Reported measurements

[experimental] ScCl3 (hexagonal, 298 K): formation enthalpy = -925.1 kJ/mol
[experimental] CaHPO4 (P-1, triclinic, 298 K): formation enthalpy = -1820 kJ/mol
[experimental] BaCl2(H2O)2 (298 K): formation enthalpy = -1460 kJ/mol
[experimental] AgBr (cubic, 293 K): formation enthalpy = -99.5 kJ/mol